Experimental results

- TbFeNi4: saturation moment per atom (measured) 0.488 μB
- Zn0.7Ni0.3Fe2O4 (Fd-3m, spinel, low temperature): saturation moment per atom (measured) 0.557 μB
- YCo2 (amorphous, approximate, moment per Co atom): saturation moment per atom (measured) 1.07 μB
- Ba5.4Mg1.3Zn0.7Ti2.9Fe11.7O31 (18H, extrapolated to infinite field and 0 K, 0 K): saturation moment per atom (measured) 0.236 μB
- SmCo3B2: saturation moment per atom (measured) 0.02 μB
- Co2MnSn (Fm-3m, L2_1): saturation moment per atom (measured) 1.2 μB
- MnP (saturation extrapolated to MnP composition, at 0 K): saturation moment per atom (measured) 0.6 μB
- Fe0.525Ge0.475 (amorphous, film, per Fe atom, low-temperature value, 0 K): saturation moment per atom (measured) 1.09 μB